Measured properties

Task: give the experimental result for NH4NO3 (I (cubic)).
Answer: density 1550 kg/m³

Task: give the experimental result for NH4NO3 (solid, 298 K).
Answer: density 1720 kg/m³

Q: What density has been measured for Ar (solid)?
A: 1660 kg/m³.

Task: give the experimental result for C (amorphous, 300 K).
Answer: density 1950 kg/m³